When Ir2Ga9 (Pc, Rh2Ga9 type) is measured, the superconducting temperature is 2.25 K.